Task: give the experimental result for Fe3C (2p3/2, fitted component in partly reduced iron oxide catalyst, for Fe).
Answer: core-level binding energy 707.9 eV

Task: give the experimental result for Tl2O3 (4f7/2, for Tl).
Answer: core-level binding energy 118 eV